Measured properties

- K (bcc): cohesive energy (experimental) 90.1 kJ/mol